Measurements on CdSnAs0.4P1.6 (1e+18 carriers per cm³, 300 K) yield an electron mobility of 1500 cm²/(V s).